Experiment gives Mn3Al2(SiO4)3 (Ia-3d, spessartine, natural gem mineral) a density of 4.15 g/cm³.

Experiments find that ZrF3 has a density of 4.26 g/cm³.